Values from experiment

Experiment gives K3LuF6 (at 589 nm, Np' of crystal grains, may not be principal index, least principal value) a refractive index of 1.466.
Experiment gives TlInF4(H2O)2 (at 589 nm, middle principal value) a refractive index of 1.535.